Reported measurements

## GaAs (torsional modulus of (001) crystal)
Experimental results
shear modulus: 60 GPa

## NaF (polycrystal, cubic, 293 K)
Experimental results
shear modulus: 31 GPa

## KAlSi3O8 (K-feldspar)
Experimental results
shear modulus: 24 GPa

## Fe2O3 (R-3c, hematite, isotropic average, 298 K)
Experimental results
shear modulus: 91 GPa

## Cu (polycrystal, high purity, annealed)
Experimental results
shear modulus: 44.1 GPa

## Pd80P20 (amorphous)
Experimental results
shear modulus: 28.2 GPa

## Ca (348 K)
Experimental results
shear modulus: 7.85 GPa

## SiO2 (amorphous, quartz fiber)
Experimental results
shear modulus: 30 GPa

## Si (Fd-3m, diamond cubic, square root of c44(c11-c12)/2 from single-crystal constants, 300 K)
Experimental results
shear modulus: 63.7 GPa

## TiN
Experimental results
shear modulus: 160 GPa

## Nb2AlC (polycrystal)
Experimental results
shear modulus: 117 GPa

## PbS (Fm-3m, galena, isotropic average, 298 K)
Experimental results
shear modulus: 31.9 GPa

## SiC (α)
Experimental results
shear modulus: 179 GPa

## Ag (maximum over crystal directions, 298 K)
Experimental results
shear modulus: 43.7 GPa

## Rh
Experimental results
shear modulus: 147 GPa

## Cu (polycrystal, 293 K)
Experimental results
shear modulus: 45.5 GPa

## Fe80B20 (amorphous, 293 K)
Experimental results
shear modulus: 64.9 GPa

## HfB2
Experimental results
shear modulus: 228 GPa

## Dy (P63/mmc, α, hcp, 300 K)
Experimental results
shear modulus: 24.7 GPa

## Ni
Experimental results
shear modulus: 75 GPa

## Al (approximate, depends on sample preparation)
Experimental results
shear modulus: 26 GPa

## Li0.33La0.57TiO3
Experimental results
shear modulus: 80 GPa

## Ca3Al2(SiO4)3 (grossular garnet)
Experimental results
shear modulus: 107 GPa

## MgO (along [111], 298 K)
Experimental results
shear modulus: 113.8 GPa

## Gd2SrAl2O7
Experimental results
shear modulus: 108.9 GPa

## B4C (R-3m, B4C type)
Experimental results
shear modulus: 184 GPa

## Al2O3 (ceramic)
Experimental results
shear modulus: 148.9 GPa

## SiO2 (amorphous, vitreous silica, less than 100 ppm water, 300 K)
Experimental results
shear modulus: 31.3 GPa

## MgCO3 (magnesite)
Experimental results
shear modulus: 68 GPa

## Ce (Fm-3m, fcc)
Experimental results
shear modulus: 12.3 GPa

## Fe (α, maximum over crystal directions)
Experimental results
shear modulus: 117 GPa

## La (300 K)
Experimental results
shear modulus: 14.3 GPa